Measurements on Cr (0 K) yield a cohesive energy of 395 kJ/mol.

By experiment, one obtains for Rh (heat of sublimation at 25 C, 298 K) a cohesive energy of 556 kJ/mol.

By experiment, one obtains for Cd (standard sublimation enthalpy, 298 K) a cohesive energy of 111.8 kJ/mol.

Measurements on Re (standard enthalpy of atomisation, 298 K) yield a cohesive energy of 774 kJ/mol.

By experiment, one obtains for Mn (sublimation enthalpy) a cohesive energy of 286 kJ/mol.

Measurements on Re (enthalpy of atomisation at 298 K, not 0 K, 298 K) yield a cohesive energy of 774 kJ/mol.

By experiment, one obtains for Cu (standard enthalpy of vaporization to monatomic gas at 298 K, 298 K) a cohesive energy of 338 kJ/mol.

By experiment, one obtains for Ti (hcp, atomization enthalpy at 298.15 K, not 0 K, 298.15 K) a cohesive energy of 470.7 kJ/mol.

By experiment, one obtains for LiAlH4 (standard enthalpy of atomisation at 298 K, 298 K) a cohesive energy of 1472.7 kJ/mol.

Measurements on Er (enthalpy of atomization at 298 K, from standard state, 298 K) yield a cohesive energy of 317.1 kJ/mol.

By experiment, one obtains for Kr (solid, sublimation enthalpy near melting point) a cohesive energy of 10.5 kJ/mol.

By experiment, one obtains for K (standard enthalpy of atomisation) a cohesive energy of 89.62 kJ/mol.

Measurements on LiI (standard enthalpy of atomisation at 298 K, 298 K) yield a cohesive energy of 536.62 kJ/mol.

By experiment, one obtains for W (standard atomization enthalpy) a cohesive energy of 844 kJ/mol.

Measurements on Tl (atomization enthalpy at 298 K, not 0 K, 298 K) yield a cohesive energy of 182.2 kJ/mol.

Measurements on Cr (enthalpy of atomization from standard state, 298 K) yield a cohesive energy of 397 kJ/mol.